Values from experiment

Experiments find that GaN (P63mc, wurtzite, direct, below 10 K) has a band gap of 3.51 eV.